Experimental results

ZnSe (for Fe) by measurement -> activation energy of diffusion 2.9 eV
Si (interstitial Ti, for Ti) by measurement -> activation energy of diffusion 1.79 eV
CdS (undoped, Cd-saturated, for Cd, 1023 to 1273 K) by measurement -> activation energy of diffusion 2 eV
Zn (P63/mmc, hcp, self-diffusion, for Zn, along c) by measurement -> activation energy of diffusion 0.95 eV